Measured properties

| compound | ferroelectric Curie temperature [°C], measured |
|---|---|
| Bi7Ti4NbO21 (Ima2, ceramic, intergrowth Aurivillius, orthorhombic, approximate value) | 840 |
| SrBi2Nb2O9 | 432 |
| Ba4Gd2Fe2Nb8O30 (tungsten bronze type, approximate) | 130 |
| Pb(Ti0.48Zr0.52)O3 (ceramic) | 386 |
| BaTiO3 (ceramic, doped with 0.01 wt% Yb2O3) | 127 |
| BaTiO3 (ceramic, without platinum implant, from inflection point of permittivity curve) | 130 |
| Tl2Cd2(SO4)3 (langbeinite) | -145 |
| Pb0.55Bi0.45Ti0.55Sc0.225Fe0.225O3 (ceramic) | 440 |
| Na0.25K0.25Bi0.5TiO3 (ceramic, perovskite) | 320 |
| (NH4)2BeF4 | -98 |
| Pb2ScNbO6 (perovskite) | 90 |
| Bi0.1Y0.9MnO3 (hexagonal) | 550 |